[experimental] Tc (film, electrodeposited, 2 to 5 um thick, approximate): superconducting temperature = 7.5 K